Measured properties

Cu (polycrystal, cold-drawn, 298 K) | experimental | Young's modulus 127 GPa
C (diamond, approximate) | experimental | Young's modulus 1220 GPa
In (polycrystal, annealed 1 week at 100-130 C) | experimental | Young's modulus 10.8 GPa
Cu (polycrystal, hard-drawn wire, after first loading) | experimental | Young's modulus 123 GPa
LiYF4 (laser rod material) | experimental | Young's modulus 76 GPa
Cu (120 K) | experimental | Young's modulus 136.2 GPa
Sn | experimental | Young's modulus 52 GPa
ZrB2 (polycrystal average from single-crystal elastic constants, 298 K) | experimental | Young's modulus 525 GPa
TiSi2 (Cmcm, film, C49) | experimental | Young's modulus 142 GPa
TiN (film, sputter ion plated coating, 298 K) | experimental | Young's modulus 600 GPa
(NH4)2SO4 | experimental | Young's modulus 23.4 GPa
Y (hexagonal, 298 K) | experimental | Young's modulus 65.1 GPa
CaB6 (Pm-3m, CaB6 type) | experimental | Young's modulus 451 GPa
Al85Ce5Ni10 (amorphous) | experimental | Young's modulus 60 GPa
Rb (bcc) | experimental | Young's modulus 2.35 GPa
Si3N4 (ceramic, sintered, typical commercial, 3.13 g/cm3, 293 K) | experimental | Young's modulus 245 GPa
TiC (fcc) | experimental | Young's modulus 451 GPa
Mo (Im-3m, bcc, average modulus) | experimental | Young's modulus 324 GPa
Si3N4 (ceramic, hot isostatically pressed) | experimental | Young's modulus 320 GPa
Mg (polycrystal, extruded, 99.5% purity) | experimental | Young's modulus 42.6 GPa
Cu (polycrystal, nominal value for pipe material) | experimental | Young's modulus 110 GPa
Al (polycrystal, EC-0 conductor grade, annealed) | experimental | Young's modulus 69 GPa
Si (Fd-3m, diamond, along [100]) | experimental | Young's modulus 142 GPa
Ho | experimental | Young's modulus 68.4 GPa